SO2(NHAg)2 (P21/c, for S-O) by measurement -> bond length 1.45 Å
KZnF3 (mean metal-anion distance, for Zn-F) by measurement -> bond length 2.027 Å
TeI4 (shortest (terminal) of three M-X distances in the MX6 octahedron, for Te-I) by measurement -> bond length 2.769 Å
HfS3 (P21/m, ZrSe3 type, monoclinic, shortest metal-anion distance, for Hf-S) by measurement -> bond length 2.588 Å
Ba3(P3O9)2(H2O)6 (P-1, mean over first 9-coordinate Ba site, for Ba-O) by measurement -> bond length 2.85 Å
Pr (Fm-3m, fcc, for Pr-Pr, 298 K) by measurement -> bond length 3.649 Å
LiYb(WO4)2 (P2/c, shortest of six distances, for Li-O) by measurement -> bond length 2.02 Å
Dy (P63/mmc, hcp, for Dy-Dy, 298 K) by measurement -> bond length 3.51 Å
ZnS (tetrahedrally coordinated structure, for Zn-S) by measurement -> bond length 2.35 Å
K6Na2(VO)2(SO4)7 (P43212, shortest V-O bond, for V-O) by measurement -> bond length 1.552 Å
LiAlSiO4 (β-eucryptite, average apparent distance, for Si-O, 803 K) by measurement -> bond length 1.604 Å
CoUC2 (P4/nmm, for C-C) by measurement -> bond length 1.48 Å
MgCl2 (CdX2 type (layered), for Mg-Cl) by measurement -> bond length 2.505 Å
Li2GeO3 (Cmc21, terminal oxygen, for Ge-O) by measurement -> bond length 1.711 Å
FeOCl (FeOCl type, shorter of two Fe-O distances, for Fe-O) by measurement -> bond length 1.96 Å
Eu2Si2O7 (RE Di E, mean over 7-coordinated Eu site, second site, for Eu-O) by measurement -> bond length 2.4 Å
NaAlSi3O8 (high albite, mean over T1m tetrahedron, disordered Si/Al, for (Si,Al)-O) by measurement -> bond length 1.64 Å
IrAs2 (P21/c, arsenopyrite type, short metal-metal bond, for Ir-Ir, 298 K) by measurement -> bond length 2.86 Å
Ti3Sb (I4/mcm, tetragonal, for Ti-Ti) by measurement -> bond length 2.632 Å
BaTbO3 (monoclinic, average metal-oxygen distance in octahedron, for Tb-O) by measurement -> bond length 2.15 Å
Cs2GeP4O13 (P-1, Cs2TiP4O13 type, Cs2 site, shortest bond, for Cs-O) by measurement -> bond length 2.921 Å
K4Eu(NCS)7(H2O)6 (C2/c, shorter of two distances, for Eu-O) by measurement -> bond length 2.47 Å
Xe2SO3F3AsF6 (P21/c, oxygen bridging to Xe, for S-O) by measurement -> bond length 1.47 Å
Na2SiO3 (average, non-bridging O, for Si-O) by measurement -> bond length 1.57 Å
Na(Mg0.5Si0.5)Si2O6 (pyroxene, mean over octahedral Si site, for Si-O, 298 K) by measurement -> bond length 1.811 Å
Y2SiO5 (C2/c, Ce-doped, mean of SiO4 tetrahedron, for Si-O, 298 K) by measurement -> bond length 1.6285 Å
AgI (P63mc, wurtzite, average over the four bonds, for Ag-I) by measurement -> bond length 2.813 Å
Cs2GeP4O13 (P-1, Cs2TiP4O13 type, shortest bond, for Ge-O) by measurement -> bond length 1.86 Å
KB5O8 (mean over BO4 tetrahedra, for B-O) by measurement -> bond length 1.46 Å
FeS (P63/mmc, NiAs type, for Fe-Fe, along c) by measurement -> bond length 2.9 Å
BaNd2ZnO5 (I4/mcm, shortest Ba-O distance, for Ba-O) by measurement -> bond length 2.884 Å
Cs2GeP4O13 (P-1, Cs2TiP4O13 type, P1 site, shortest (terminal) bond, for P-O) by measurement -> bond length 1.465 Å